formula	density (lab-measured) [g/cm³]
Sn (β, 293 K)	7.28